Experimental results

| formula | core-level binding energy [eV], experimental |
|---|---|
| SiO2 (Si 2p, for Si) | 103.3 |
| P (1s, from valence band top, for P) | 2145.5 |